Experiment gives LiH a zone-centre TO phonon of 590 cm⁻¹.
Experiment gives C (film, diamond, CVD polycrystalline film) a zone-centre TO phonon of 1332 cm⁻¹.
Experiment gives CdTe (polycrystal, hot-pressed, single Lorentz oscillator frequency) a zone-centre TO phonon of 141 cm⁻¹.
Experiment gives SrF2 (fluorite) a zone-centre TO phonon of 217 cm⁻¹.